{"formula": "Al2Be3Si6O18 (P6/mcc, beryl)", "source": "experimental", "unit cell": "a = 9.2 Å, c = 9.15 Å"}